Values from experiment

compound & method & linear thermal expansion coefficient [10⁻⁶/K] \\
\hline
ZnS (80 K) & experiment & 1.9 \\
C (monolayer, graphene, in the basal plane, 298 K) & experiment & -8 \\
Be (polycrystal, vacuum hot pressed, I-70A grade) & experiment & 11.5 \\
Cu (186 K) & experiment & 14.1 \\
CaCO3 (R-3c, calcite, along c, 297 to 1173 K) & experiment & 32.3 \\
Co (hexagonal, along c, 288 to 373 K) & experiment & 16.1 \\
AgI (hexagonal, along c) & experiment & -3.97 \\
CaCO3 (R-3c, calcite, in the basal plane) & experiment & -4.7 \\